Researchers measured C (graphite, in the basal plane) and found that its Debye temperature is 1973 K.
When B (fitted to room-temperature data, calorimetric, 298 K) is measured, the Debye temperature is 1250 K.
When Cs2S2O6 (hexagonal, Hill average of room-temperature constants, elastic, 293 K) is measured, the Debye temperature is 180.2 K.
Researchers measured SiO2 (hexagonal, from elastic data, elastic) and found that its Debye temperature is 602 K.
Researchers measured CaMgSiO4 (elastic, 298 K) and found that its Debye temperature is 570 K.
Researchers measured Pb (fcc, approximate) and found that its Debye temperature is 96 K.
When GeO2 (amorphous, elastic) is measured, the Debye temperature is 307 K.
Researchers measured Y3Fe5O12 and found that its Debye temperature is 600 K.
Researchers measured Pt (from heat capacity at T near half the Debye temperature, calorimetric) and found that its Debye temperature is 225 K.
Researchers measured Na (high-temperature harmonic value, from entropy corrected to fixed volume, calorimetric) and found that its Debye temperature is 167 K.
Researchers measured Pt (from Grüneisen resistance formula, resistivity) and found that its Debye temperature is 230 K.
When Mo (bcc, approximate) is measured, the Debye temperature is 460 K.
Researchers measured Co (from heat capacity below 20 K, calorimetric) and found that its Debye temperature is 443 K.
When MnBi (LTP (low-temperature phase), NiAs type, calorimetric) is measured, the Debye temperature is 145 K.
When Cu3Au is measured, the Debye temperature is 284 K.
When Fe (calorimetric) is measured, the Debye temperature is 465 K.